Measured properties

In the laboratory, Al6Si2O13 (at 589 nm, mullite) shows a refractive index of 1.652.
In the laboratory, (NH4)2Mn(SO4)2(H2O)6 (at 589.3 nm, middle principal value, 298 K) shows a refractive index of 1.484.
According to lab measurements, BaBe2Si2O7 (Pna21, at 589 nm, barylite, middle principal value) has a refractive index of 1.7.
According to lab measurements, LiTaO3 (R3c, at 450 nm, along c, 298 K) has a refractive index of 2.2468.